composition & method & Curie temperature [K] \\
\hline
Fe91Zr7B2 (amorphous) & experiment & 230 \\
Sc3In (approximate) & experiment & 6.1 \\
GdRu2 (Laves phase) & experiment & 70 \\
Co1.6Mn0.4P (approximate) & experiment & 218 \\
BaFe12O19 (hexaferrite) & experiment & 740 \\
La0.7Pb0.3MnO3 & experiment & 347 \\
Rh2FeSn (tetragonally distorted Heusler) & experiment & 573 \\
Ba2FeMoO6 (cubic double perovskite, ferrimagnetic) & experiment & 340 \\
TbMn1.6Fe0.4 (Fd-3m, polycrystal, C15 Laves, approximate, Tb-Tb ordering) & experiment & 120 \\
FePt (P4/mmm, CuAu type, atomically ordered) & experiment & 750 \\
Sm5Co19B6 & experiment & 475 \\
SrRuO3 (perovskite, approximate) & experiment & 160 \\